## K2Mg2(SO4)3 (at 589 nm, langbeinite)
Measured results
refractive index: 1.534

## CsBr (at 10600 nm)
Measured results
refractive index: 1.66

## LiNbO3 (at 1060 nm, in the basal plane)
Measured results
refractive index: 2.231

## Al2O3 (film, at 1030 nm)
Measured results
refractive index: 1.64

## Mg2Al4Si5O18 (at 589 nm, cordierite, single value listed)
Measured results
refractive index: 1.54

## Y3Al5O12 (Tm-doped laser crystal)
Measured results
refractive index: 1.81

## NaHSO4 (at 589 nm, triclinic, greatest principal value)
Measured results
refractive index: 1.47

## Lu1.8Y0.2SiO5 (Ce-doped)
Measured results
refractive index: 1.82

## Be2SiO4 (R-3, at 589 nm, phenacite, in the basal plane)
Measured results
refractive index: 1.654

## BaF2 (at 10000 nm, 293 K)
Measured results
refractive index: 1.4014

## CeOSO4(H2O) (at 589 nm, middle principal value)
Measured results
refractive index: 1.89

## AgBr
Measured results
refractive index: 2.2

## CdS (at 10600 nm)
Measured results
refractive index: 2.22

## TaSi2 (P6222, at 193.7 nm, C40, along c)
Measured results
refractive index: 0.789

## (NH4)9(WO3)5F9 (at 589 nm, middle principal value)
Measured results
refractive index: 1.725

## Bi4Ge3O12 (scintillator crystal)
Measured results
refractive index: 2.15

## Y4Al2O9 (film, sputtered film, visible range)
Measured results
refractive index: 1.76

## H7KCa2(PO4)4(H2O)2 (at 589 nm, least principal value)
Measured results
refractive index: 1.519

## MgSO4(H2O)2 (at 589 nm, middle principal value)
Measured results
refractive index: 1.493

## LaNbO4 (at 589 nm, least principal value)
Measured results
refractive index: 2.087

## Bi4Ge3O12 (at 405 nm, cubic)
Measured results
refractive index: 2.213

## Pb4O2SiO4 (at 589 nm, greatest principal value)
Measured results
refractive index: 2.38

## KBr (at 1000 nm, cubic)
Measured results
refractive index: 1.5444

## MgGa2O4 (Fd-3m, at 1544 nm, spinel, Ni-doped, 0.143 at.%)
Measured results
refractive index: 1.85

## Ge (Fd-3m, at 8000 nm, diamond)
Measured results
refractive index: 4.0055

## AlO(OH) (at 589 nm, diaspore, greatest principal value)
Measured results
refractive index: 1.75

## K2Cr2O7 (P-1, at 589 nm, α, least principal value)
Measured results
refractive index: 1.7202

## BeAlSiO4(OH) (at 589 nm, euclasite, least principal value)
Measured results
refractive index: 1.651

## Hf (at 729 nm, in the basal plane)
Measured results
refractive index: 3.63

## CuSeO4(H2O)5 (at 589 nm, middle principal value)
Measured results
refractive index: 1.56

## BaF2 (at 4300 nm)
Measured results
refractive index: 1.4546

## MgAlBO4 (at 589 nm, sinhalite, natural, Sri Lanka, middle principal value)
Measured results
refractive index: 1.702